Measured properties

composition & method & unit cell \\
\hline
EuBa2Cu3O6.13 (P4/mmm, tetragonal, 10 K) & experiment & a = 3.879 Å, c = 11.811 Å \\
Co2Ge (P63/mmc, NiAs type, composition may deviate from nominal) & experiment & a = 3.93 Å, c = 5 Å \\
Ni0.88Fe2.12O4 & experiment & a = 8.343 Å \\
In10Pb5.5Fe1.5S22 (monoclinic) & experiment & a = 14.558 Å, b = 3.866 Å, c = 15.558 Å \\
P4S3 & experiment & a = 10.597 Å, b = 13.671 Å, c = 9.66 Å \\
Ca10(SiO4)3(SO4)3(OH)2 (hydroxylellestadite, hexagonal) & experiment & c = 6.92 Å \\
ZnCdIn4Sn2As8 (sphalerite-type) & experiment & a = 6.005 Å \\
Cr3C2 (D5_10, axis setting with shortest axis c) & experiment & a = 11.46 Å, b = 5.52 Å, c = 2.82 Å \\
Al2O3 (ι, orthorhombic) & experiment & a = 7.73 Å \\
NaBi (P4/mmm, AuCu type) & experiment & a = 4.89 Å, c = 4.8 Å \\
Ba(Sr0.5W0.5)O3 ((NH4)3FeF6 type) & experiment & a = 8.5 Å \\
Cr5O12 & experiment & b = 8.21 Å \\
LiOH (P4/nmm, red PbO type) & experiment & a = 3.546 Å, c = 4.334 Å \\
Mn (α, cubic) & experiment & a = 8.911 Å \\
ZnV2O6 (nanowires) & experiment & a = 9.242 Å, b = 3.526 Å, c = 6.574 Å \\
CaSiO3 (wollastonite, triclinic) & experiment & a = 7.94 Å, b = 7.32 Å, c = 7.07 Å \\
Lu6WO12 (R-3) & experiment & a = 9.618 Å, c = 9.145 Å \\
NaPdF4 (powder, KBrF4 type, monoclinic) & experiment & a = 11.84 Å, b = 5.36 Å, c = 5.86 Å \\
PuOCl (P4/nmm, PbFCl type) & experiment & c = 6.792 Å \\
Ba0.995Ce0.005Ti0.99875O3 (P4mm, ceramic, tetragonal perovskite, conventionally sintered 1300 °C, 298 K) & experiment & a = 3.994 Å, c = 4.025 Å \\
Ni5Zn21 (gamma-brass type) & experiment & a = 8.922 Å \\
Mg(UO2)2(AsO4)2(H2O)12 (P42/n, novacekite) & experiment & a = 7.11 Å \\
InTm (Pm-3m, CsCl type, 298 K) & experiment & a = 3.737 Å \\
Bi2MoO6 (γ'') & experiment & a = 11.9 Å, b = 11.9 Å, c = 5.45 Å \\
U5Ni4Ir (Fd-3m, NaTl type) & experiment & a = 6.316 Å \\
NaAlSi2O6 (jadeite, 298 K) & experiment & a = 9.499 Å, b = 8.608 Å, c = 5.241 Å \\
NH4BF4 (cubic) & experiment & a = 7.565 Å \\
Sm2O2SO4 (powder, orthorhombic) & experiment & c = 13.03 Å \\
ZnP2 (red tetragonal) & experiment & a = 5.08 Å, c = 18.59 Å \\
AgCuSe (eucairite, orthorhombic, 298 K) & experiment & a = 4.105 Å, b = 20.35 Å, c = 6.31 Å \\
InP (F-43m, sphalerite, 298 K) & experiment & a = 5.869 Å \\
HBO2 (P-43n, cubic γ, 183 K) & experiment & a = 8.881 Å \\